RuAsS
Gap: 1.2 eV

As2O3
Gap: 4.0 eV